[lab-measured] HgCr2Se4 (Fd-3m, spinel, Cd impurity probe on B (Cr) site, for Cd, 77 K): hyperfine field = 23.2 T
[lab-measured] SmFeAsO (polycrystal, for Fe, 4.2 K): hyperfine field = 5.16 T
[lab-measured] HgCr2Se4 (Fd-3m, spinel, C (anion) site, 77Br/77Se probe, spectra interpretation not unequivocal, for Se, 77 K): hyperfine field = 5.2 T
[lab-measured] Fe2O3 (maghemite, for Fe, 4.2 K): hyperfine field = 52.97 T
[lab-measured] Fe2O3 (R-3c, hematite, natural sample, about 1 mol% Al for Fe, below Morin transition, for Fe, 110 K): hyperfine field = 54.7 T
[lab-measured] Fe2TiO5 (powder, pseudobrookite, orthorhombic, second of two site distributions, site not assigned, for Fe, 25 K): hyperfine field = 38 T